Measured properties

[lab-measured] (NH4)2Fe(SO4)2(H2O)6 (P21/c, at 589 nm, mohrite, greatest principal value): refractive index = 1.499